formula & method & density [g/cm³] \\
\hline
IF6SbF6 (powder, cubic, experimental) & experiment & 3.5 \\
Dy6Si2.5S14 (hexagonal, calculated from X-ray cell) & experiment & 5.3 \\
Pb2Ag3Sb3S8 (P21/c, diaphorite, calculated from X-ray cell) & experiment & 6 \\
Ge1.75Sn5.25Sb2Te10 (cubic, quenched metastable high-temperature phase) & experiment & 6.3 \\
Se (gray (metallic), hexagonal, 293 K) & experiment & 4.8 \\
La (printed as specific gravity) & experiment & 6.2 \\
Ca(H2PO4)2(H2O) (triclinic, relative density, 291 K) & experiment & 2.2 \\
Pb0.905La0.095Zr0.65Ti0.35O3 (ceramic) & experiment & 7.8 \\
Tl2HfCl6 & experiment & 5.2 \\
SN (298 K) & experiment & 2.3 \\
MgCr2O4 & experiment & 4.4 \\
CdS (greenockite, 298 K) & experiment & 4.9 \\
SrSO4 (celestine) & experiment & 4 \\
CaSiO3 (triclinic) & experiment & 2.9 \\
Cs2LiYBr6 (elpasolite, Ce-doped) & experiment & 4.2 \\
CaMgAsO4OH (P212121, adelite) & experiment & 3.7 \\
Cr (bcc) & experiment & 7.2 \\
ZrS3 (monoclinic, 298 K) & experiment & 3.7 \\
Al & experiment & 2.7 \\
SrAlSiN3 (orthorhombic, calculated from X-ray cell) & experiment & 4.1 \\
XeF4 (solid, monoclinic) & experiment & 4.1 \\
Nd2S3 & experiment & 5.5 \\
Al4Si2N4O4 (β, calculated from lattice parameters) & experiment & 3 \\
CuSiO3(H2O) (dioptase, specific gravity) & experiment & 3.3 \\
NaGa6Sb7Te8Cl24 (triclinic, calculated from X-ray cell, 100 K) & experiment & 3.8 \\
Po (simple cubic, 298 K) & experiment & 9.3 \\
Ti2O3 (R-3c, α-Al2O3 type, X-ray density, 296 K) & experiment & 4.6 \\
CuZn(CO3)(OH)2 (P21/c, rosasite, calculated from X-ray cell) & experiment & 4.2 \\
Mg2SiO4 (ceramic, forsterite, true density) & experiment & 3.2 \\
Pd0.5822Cu0.4178 & experiment & 11 \\
Fe2O3 (haematite) & experiment & 5.3 \\
Fe3O4 (Fd-3m, magnetite, X-ray density) & experiment & 5.2 \\